Values from experiment

composition	diffusion prefactor D0 (experimental) [cm²/s]
Si (interstitial Cu, intrinsic diffusion, for Cu)	0.0003
Cu0.754Pt0.246 (for Pt, 1219 to 1367 K)	0.019